Laboratory data

Gd2Zr2O7 (Fd-3m, ceramic, pyrochlore, 92.3% dense, approximate, 973 K) was studied experimentally, and its thermal conductivity equals 1.2 W/(m K).